Experimental results

Task: give the experimental result for B2Cl4.
Answer: melting point -92 °C

Task: give the experimental result for TaC (approximate).
Answer: melting point 3900 °C

Q: What melting point has been measured for LiTaO3 (congruent composition, slightly Ta deficient)?
A: 1650 °C.

Task: give the experimental result for KI.
Answer: melting point 698 °C

Q: What melting point has been measured for PuBr3?
A: 680 °C.

Q: What melting point has been measured for EuGa2Se4 (congruent)?
A: 1110 °C.

Task: give the experimental result for LaCl3.
Answer: melting point 855 °C

Q: What melting point has been measured for H2O (ice, ice, at 1 atm)?
A: 0 °C.

Task: give the experimental result for CuAu (Fm-3m, disordered fcc, solidification on cooling the melt).
Answer: melting point 889 °C

Task: give the experimental result for Sn3SeI4 (tetragonal).
Answer: melting point 330 °C

Task: give the experimental result for Na3AlF6 (cryolite).
Answer: melting point 1027 °C

Task: give the experimental result for PCl3.
Answer: melting point -94 °C

Q: What melting point has been measured for Na2BeF4?
A: 610 °C.

Task: give the experimental result for LiOH (tetragonal).
Answer: melting point 462 °C

Task: give the experimental result for SCl4.
Answer: melting point -30 °C

Task: give the experimental result for LiClO4.
Answer: melting point 246.7 °C

Task: give the experimental result for LuF3 (Pnma, YF3 type).
Answer: melting point 1182 °C

Q: What melting point has been measured for Ga2SrCl6 (incongruent)?
A: 300 °C.

Q: What melting point has been measured for P2S2I4?
A: 94 °C.

Task: give the experimental result for CrCl3(H2O)6 ([CrCl2(H2O)4]Cl·2H2O, green, rhombic).
Answer: melting point 83 °C

Task: give the experimental result for B.
Answer: melting point 2103 °C

Task: give the experimental result for NaAlSiO4.
Answer: melting point 1526 °C

Task: give the experimental result for Rb2Hg6S7 (congruent).
Answer: melting point 556 °C

Task: give the experimental result for AuSn.
Answer: melting point 419.8 °C

Q: What melting point has been measured for SbF5?
A: 8.4 °C.

Task: give the experimental result for Ti(NO3)4.
Answer: melting point 58 °C

Task: give the experimental result for YAlO3 (Nd-doped).
Answer: melting point 1875 °C

Task: give the experimental result for Ga4S5 (incongruent).
Answer: melting point 940 °C

Q: What melting point has been measured for Si?
A: 1412 °C.

Task: give the experimental result for S (yellow).
Answer: melting point 112.8 °C

Task: give the experimental result for HfO2.
Answer: melting point 2811 °C

Q: What melting point has been measured for O2 (solid)?
A: -218.4 °C.